[experimental] SiO2 (tridymite, orthorhombic): unit cell = a = 9.88 Å, b = 17.1 Å, c = 16.3 Å
[experimental] CaAl2Si2O8(H2O)4 (powder, gismondine): unit cell = a = 10.021 Å, b = 10.637 Å, c = 9.836 Å
[experimental] SmSI (R-3m): unit cell = a = 4.547 Å, c = 32.63 Å
[experimental] CsBa2GeS4Cl (monoclinic): unit cell = a = 9.813 Å, b = 8.611 Å, c = 12.416 Å
[experimental] Al3Cu (θ'', coherent metastable precipitate in Al matrix): unit cell = a = 4.04 Å, c = 7.68 Å
[experimental] KNbO3 (P4mm, tetragonal, phase above 224 C): unit cell = a = 3.997 Å, c = 4.064 Å
[experimental] Fe3Sn (P63/mmc, DO19): unit cell = a = 5.46 Å, c = 4.36 Å
[experimental] Mn2Fe2Al2(PO4)4(OH)2(H2O)8 (rittmanite): unit cell = a = 15.01 Å, b = 6.89 Å, c = 10.16 Å
[experimental] K3GaP3O9N (cubic): unit cell = a = 9.76 Å
[experimental] UN: unit cell = a = 4.89 Å
[experimental] K2Co(NCS)4(H2O)3: unit cell = a = 11.116 Å, b = 12.981 Å, c = 5.354 Å
[experimental] ZrO2 (monoclinic (baddeleyite), 298 K): unit cell = a = 5.169 Å
[experimental] SiO2 (low-cristobalite): unit cell = a = 4.97 Å, c = 6.93 Å
[experimental] VF3 (R-3c): unit cell = a = 5.168 Å, c = 13.438 Å
[experimental] HoTc2 (P63/mmc, MgZn2 type (C14)): unit cell = a = 5.353 Å, c = 8.813 Å
[experimental] CuO (tenorite): unit cell = a = 4.662 Å, b = 3.417 Å, c = 5.118 Å
[experimental] Mn2.8Ga (I4/mmm, powder, Al3Ti type, 300 K): unit cell = a = 3.908 Å, c = 7.105 Å
[experimental] W2C (hexagonal): unit cell = a = 2.98 Å, c = 4.71 Å
[experimental] ThB6 (Pm-3m, CaB6 type, 1283 K): unit cell = a = 4.139 Å
[experimental] Y2Co14B (P42/mnm, tetragonal, 298 K): unit cell = a = 8.616 Å
[experimental] Ti5Si3 (hexagonal): unit cell = c = 5.141 Å
[experimental] CaCs2P2O7: unit cell = a = 10.302 Å, b = 5.946 Å, c = 13.182 Å
[experimental] Ni (fcc): unit cell = a = 3.517 Å
[experimental] EuCoO3 (orthorhombic): unit cell = a = 5.246 Å, b = 5.37 Å, c = 7.469 Å